Values from experiment

compound & method & cohesive energy [eV per atom] \\
\hline
WI4 & experiment & 2.7 \\
NaI (Fm-3m, NaCl structure) & experiment & 2.5 \\